Researchers measured CdHg(SCN)4 (at 589.3 nm, in the basal plane, 293 K) and found that its refractive index is 1.9814. When NH4Br (at 589 nm, cubic, 298 K) is measured, the refractive index is 1.712. When KClO3 (at 589 nm, least principal value) is measured, the refractive index is 1.4099. Researchers measured CaAl2Si2O8 (at 589 nm, high-temperature plagioclase, natural high-temperature form, middle principal value) and found that its refractive index is 1.5834. When AgGaS2 (at 490 nm, in the basal plane, 293 K) is measured, the refractive index is 2.7148. Researchers measured YVO4 (at 1064 nm, tetragonal, Nd-doped laser crystal, in the basal plane) and found that its refractive index is 1.9573. Researchers measured KFe(SO4)2(H2O)4 (at 589 nm, least principal value) and found that its refractive index is 1.582. Researchers measured CuAl(SO4)2Cl(H2O)14 (at 589 nm, aubertite, middle principal value) and found that its refractive index is 1.482. Researchers measured As2O3 (at 589 nm, arsenolite) and found that its refractive index is 1.754. Researchers measured CaF2 (Fm-3m, at 435.8 nm, fluorite) and found that its refractive index is 1.4395. When TlBr (extrapolated to infinite wavelength) is measured, the refractive index is 2.302. Researchers measured KCa4FSi8O20(H2O)8 (apophyllite, Tl light, optically positive sample, along c) and found that its refractive index is 1.54. When NH4H2PO4 (at 1014 nm, along c, 293 K) is measured, the refractive index is 1.469. When Na1.6Li0.3Al10.7O17 (β''-alumina, along c) is measured, the refractive index is 1.637. Researchers measured Re (at 488 nm, along c) and found that its refractive index is 2.99. When CdS (at 550 nm, hexagonal, in the basal plane) is measured, the refractive index is 2.565.